Measured properties

[experimental] Cu2Pb2(Te4O11)(NO3)2 (monoclinic, calculated from X-ray cell): density = 5.874 g/cm³